How wide is the band gap in Na2In2GeSe6? It's around 2.47 eV.

UCoGe has no band gap: it is a metal.

La5Ge3 is metallic, so its band gap is 0 eV.

Ag2SrGeS4 is a semiconductor whose band gap is around 1.73 eV.